Values from experiment

Researchers measured Be2C (Fm-3m, antifluorite) and found that its density is 2.43 g/cm³.
When Sn (tetragonal) is measured, the density is 7.2 g/cm³.
Researchers measured Sn (α (gray, diamond cubic)) and found that its density is 5.768 g/cm³.
When TcSi is measured, the density is 7.848 g/cm³.
When Ta3N5 (C2/m, Ti3O5 type, calculated from lattice constants) is measured, the density is 10.04 g/cm³.
Researchers measured YS and found that its density is 4.95 g/cm³.
When U(UO2)3(PO4)2(OH)6(H2O)2 (Fddd, metavanmeersscheite, calculated from X-ray cell) is measured, the density is 4.49 g/cm³.
Researchers measured MoO2 and found that its density is 6.44 g/cm³.
When Mg5Si2O8F2 (chondrodite, X-ray density) is measured, the density is 3.205 g/cm³.
When Pb2(SO4)O (C2/m, lanarkite, calculated from X-ray cell) is measured, the density is 7 g/cm³.
Researchers measured Hg3I2Te2 (powder) and found that its density is 7.08 g/cm³.
Researchers measured CaCuSi4O10 (P4/ncc, cuprorivaite) and found that its density is 3.08 g/cm³.